Values from experiment

By experiment, one obtains for Sn a density of 7370 kg/m³.
Measurements on Nb (200 K) yield a density of 8590 kg/m³.
By experiment, one obtains for Cu (annealed) a density of 8889 kg/m³.
By experiment, one obtains for Fe4N (Pm-3m, E2_1 cubic) a density of 7212 kg/m³.
Measurements on Cu (commercial purity, 1356 K) yield a density of 8320 kg/m³.
Measurements on FeCl3 (298 K) yield a density of 2900 kg/m³.
By experiment, one obtains for Y2WO6 (P21/m) a density of 6630 kg/m³.
By experiment, one obtains for Ce (P63/mmc, β, 298 K) a density of 6749 kg/m³.